Values from experiment

H2O (hexagonal ice) by measurement -> elastic constant C33 14.28 GPa
Mg (298 K) by measurement -> elastic constant C33 61.6 GPa
SiC (α) by measurement -> elastic constant C33 565 GPa
Tl (75 K) by measurement -> elastic constant C33 58.8 GPa
LiTaO3 (constant field) by measurement -> elastic constant C33 275.22 GPa
C (graphite, highly oriented pyrolytic graphite (HOPG), along c) by measurement -> elastic constant C33 33 GPa
NaNO2 (orthorhombic) by measurement -> elastic constant C33 64 GPa
NaFe3B3Al6Si6O27(OH)3F (schorl) by measurement -> elastic constant C33 174 GPa
Ti (hexagonal, 1073 K) by measurement -> elastic constant C33 152.9 GPa
C (polycrystal, graphite, HOPG) by measurement -> elastic constant C33 35 GPa
Zr (P63/mmc, hcp, 298 K) by measurement -> elastic constant C33 165.17 GPa
NH4H2PO4 by measurement -> elastic constant C33 33.7 GPa
Ho (P63/mmc, α, hcp, adiabatic, 300 K) by measurement -> elastic constant C33 80.15 GPa
BeO (bromellite, 298 K) by measurement -> elastic constant C33 494 GPa
ZnO (hexagonal, class 6mm) by measurement -> elastic constant C33 211 GPa
C16AsF5 (stage 2) by measurement -> elastic constant C33 36.4 GPa
BeO (P63mc, bromellite) by measurement -> elastic constant C33 494 GPa
Hf (P63/mmc, hcp) by measurement -> elastic constant C33 197 GPa
Mg (hcp) by measurement -> elastic constant C33 58.7 GPa
BaTiO3 (tetragonal 4mm) by measurement -> elastic constant C33 165 GPa
Be (P63/mmc, α, hcp) by measurement -> elastic constant C33 357 GPa
Tl (P63/mmc, alpha, hcp, adiabatic, 295 K) by measurement -> elastic constant C33 52.91 GPa
Tl (hexagonal, adiabatic, 298 K) by measurement -> elastic constant C33 52.8 GPa
Zn (hexagonal, 295 K) by measurement -> elastic constant C33 63.47 GPa